Laboratory data

When Ni0.795Fe0.180Mo0.025 (γ, 79 wt% Ni, 4 wt% Mo permalloy) is measured, the Curie temperature is 460 °C.

When Ni (fcc) is measured, the Curie temperature is 360 °C.

Researchers measured Mn1.42Fe1.58O4 and found that its Curie temperature is 222 °C.

When Mn0.58Zn0.42Fe2O4 (ceramic) is measured, the Curie temperature is 150 °C.